Experimental results

In the laboratory, ZnO (Li-doped, high resistivity, 800 C annealed) shows an elastic constant C44 of 42.3 GPa. According to lab measurements, BaSO4 (barite, 298 K) has an elastic constant C44 of 11.8 GPa.